Laboratory data

| formula | unit cell, lab-measured |
|---|---|
| Fe2(CO3)(OH)2 (powder, chukanovite) | a = 12.5 Å, b = 9.5 Å, c = 3.2 Å |
| Bi2Sr2Ca4Cu5O14 (film, Bi-2245) | c = 50 Å |
| Mg0.5MnFe(TeO3)3(H2O)4.5 (P63/m, kinichilite) | a = 9.42 Å, c = 7.67 Å |
| Nd2Fe15Co2 (R-3m, Th2Zn17 type) | a = 8.56 Å, c = 12.51 Å |
| BaAgP3O9 | a = 11.05 Å, b = 12.28 Å, c = 5.9 Å |
| CaMg3Y8O16 | a = 6.52 Å, b = 10.62 Å, c = 5.87 Å |
| AgIO4 (I41/a, scheelite type) | a = 5.37 Å, c = 12.1 Å |
| SrFe12O19 (magnetoplumbite) | a = 5.86 Å, c = 23 Å |
| Zr (P63/mmc, alpha, close-packed hexagonal) | a = 3.23 Å, c = 5.15 Å |
| TcP4 (orthorhombic) | a = 6.24 Å, b = 9.21 Å, c = 10.84 Å |
| Mn6Si (R-3, R) | a = 10.87 Å, c = 19.18 Å |
| Nd2Ti3O9 (I4/mmm, layered perovskite-related) | a = 3.83 Å, c = 24.36 Å |
| Sr2CuF6 (P-4b2, powder) | a = 5.71 Å, c = 16.46 Å |
| BSr2Ca3Cu4O11 (tetragonal) | a = 3.84 Å, c = 17.08 Å |
| Ti5P3 (P63/mcm, Mn5Si3 type) | a = 7.24 Å |
| Ni2PSn (T5, Ni2PSn type) | a = 12.81 Å |
| Ag0.72Dy3GeSe7 (hexagonal) | a = 10.27 Å, c = 6.06 Å |
| Sr3Ce(PO4)3 (powder, Eu-doped, about 7% of cation sites) | a = 10.17 Å |
| ZrH2 (ε, face-centered tetragonal, face-centered tetragonal cell) | a = 4.97 Å, c = 4.44 Å |
| Tm3Ni7B2 (P63/mmc, 298 K) | a = 5.01 Å |
| Fe0.81Ga0.19 (Im-3m, A2 (disordered bcc)) | a = 2.9 Å |
| B10H14 (monoclinic) | a = 12.7 Å, b = 5.68 Å, c = 12.7 Å |
| Cu8SiSe6 (cubic) | a = 10.17 Å |
| TbOs2 (P63/mmc, MgZn2 type (C14)) | a = 5.31 Å, c = 8.8 Å |
| BaNiO3 (two-layer hexagonal) | c = 4.83 Å |
| TiO1.20 (powder, cubic, quenched from 1000 C, vacancy-containing, 298 K) | a = 4.17 Å |
| Sr(Cr0.5Ta0.5)O3 (perovskite) | a = 3.94 Å |
| CsH | a = 6.38 Å |
| RhSb (B31 (MnP type)) | a = 6.33 Å, b = 5.95 Å, c = 3.88 Å |
| LiMnVF6 (trigonal, LiMnGaF6 type) | a = 8.7 Å, c = 4.65 Å |
| TbCrO3 (orthorhombic) | b = 5.51 Å |
| BaBi10B6O25 (powder, orthorhombic cell, Z=8) | a = 6.43 Å, b = 11.76 Å, c = 30 Å |